Take the band gap of CaF2 to be 12.0 eV.

Take the band gap of LiBaF3 to be around 9.8 eV.